Laboratory data

By experiment, one obtains for Bi0.78Ba0.22Fe0.68Zn0.05Ti0.27O3 (ceramic, perovskite, poled, furnace-cooled, 298 K) a piezoelectric coefficient d33 of 0.7 pC/N.
Measurements on PbFe0.5Nb0.5O3 (ceramic, poled ceramic) yield a piezoelectric coefficient d33 of 101 pC/N.
By experiment, one obtains for Bi0.7035Ba0.33Fe0.6499Ga0.0201Ti0.33O3 (nominal composition, Bi excess) a piezoelectric coefficient d33 of 402 pC/N.
Measurements on BaTiO3 (tetragonal, approximate, engineered-domain crystal poled along [111]c, along [111]) yield a piezoelectric coefficient d33 of 200 pC/N.